Measured properties

UCu5 (face-centered cubic) | measured | unit cell a = 7.033 Å
Ag0.81Ce3SnS7 (hexagonal, 298 K) | measured | unit cell a = 10.3 Å, c = 6.002 Å
Li3PO4 (setting Pmnb) | measured | unit cell a = 6.12 Å, b = 10.53 Å, c = 4.93 Å
LiFeO2 (tetragonal α-LiFeO2 structure) | measured | unit cell a = 4.057 Å, c = 8.759 Å
Na4GeMo12O40(H2O)8 (α-Keggin, triclinic) | measured | unit cell a = 14.421 Å, b = 13.187 Å, c = 11.596 Å
K5W4O8(H2BO4)(HPO4)2(PO4)2(H2O)0.5 (monoclinic) | measured | unit cell a = 26.987 Å, b = 9.794 Å, c = 9.541 Å
GeSb4Te7 (trigonal) | measured | unit cell a = 4.25 Å, c = 23.852 Å
Pb(Zn0.0667Nb0.1333Zr0.4Ti0.4)O3 (ceramic, tetragonal perovskite, undoped, coexisting rhombohedral phase) | measured | unit cell a = 4.064 Å, c = 4.081 Å
Fe3F8(H2O)2 | measured | unit cell a = 7.612 Å, b = 7.5 Å, c = 7.469 Å
Cu2FeSiS4 (orthorhombic) | measured | unit cell a = 7.43 Å
InN (P63mc, wurtzite, 298 K) | measured | unit cell c = 5.699 Å
AlPO4 (powder, low-cristobalite, 298 K) | measured | unit cell a = 7.084 Å, b = 7.082 Å, c = 6.999 Å
Mg0.5Al6H(SO4)7F6(H2O)33 (R-3, cossaite) | measured | unit cell a = 22.01 Å, c = 9.238 Å
HAl(UO2)4(AsO4)4(H2O)20 (tetragonal) | measured | unit cell a = 7.15 Å, c = 20.52 Å
LuNiB4 (298 K) | measured | unit cell a = 5.789 Å, b = 11.34 Å, c = 3.46 Å
LaAlO3 (R-3c, rhombohedral perovskite) | measured | unit cell a = 5.365 Å, c = 13.111 Å
NdFe11Ti (I4/mmm, polycrystal, ThMn12 type, melt-spun at 35 m/s, partly amorphous sample) | measured | unit cell a = 8.528 Å, c = 4.809 Å
CrTm2S4 (orthorhombic) | measured | unit cell a = 12.509 Å, b = 12.397 Å, c = 7.507 Å
Cu2S (orthorhombic) | measured | unit cell a = 11.823 Å, c = 13.427 Å
Mo2.06S3 (triclinic, low-temperature triclinic cell, 123 K) | measured | unit cell a = 6.06 Å, c = 8.6 Å
IrSbSe (pyrite type, ordered, 298 K) | measured | unit cell a = 6.184 Å
Ti5Si3 (P63/mcm, D8_8) | measured | unit cell a = 7.475 Å, c = 5.162 Å
Ca(Al0.5Ta0.5)O3 (perovskite, monoclinic) | measured | unit cell a = 3.81 Å, b = 3.8 Å, c = 3.81 Å
CaVO3 (Pm-3m, cubic perovskite) | measured | unit cell a = 3.76 Å
PuI3 (PuBr3 type) | measured | unit cell a = 14.01 Å, b = 4.3 Å, c = 9.91 Å
BaSiN2 | measured | unit cell a = 5.605 Å, b = 11.361 Å, c = 7.585 Å
Li (Fm-3m, fcc, formed by cold working at -195 C, 78 K) | measured | unit cell a = 4.4 Å
(NH4)2SO4 (I, orthorhombic, 298 K) | measured | unit cell a = 7.782 Å, b = 10.636 Å, c = 5.993 Å
Y0.8Ca0.2Ba2Cu3O7 (nominal oxygen content) | measured | unit cell a = 3.851 Å, b = 3.862 Å, c = 11.73 Å
Li2In(PO4)(HPO4) (monoclinic) | measured | unit cell a = 4.835 Å, b = 8.236 Å, c = 7.728 Å
Na2In2GeS6 (monoclinic) | measured | unit cell c = 12.235 Å
LaS2 (LaS2 type, cubic) | measured | unit cell a = 8.2 Å